The valence and conduction bands of HgGaInS4 are separated by about 2.41 eV.

For gallium monoselenide (GaSe), the band gap is 2.05 eV.

Ga5V2 has a band gap of 0 eV. It is a metal.

Ga2.25As0.75Se2.25 is a semiconductor with a band gap of about 1.7 eV.